compound & method & activation energy of diffusion [kcal/mol] \\
\hline
U (polycrystal, γ, for Fe, 1060 to 1263 K) & experiment & 12.01 \\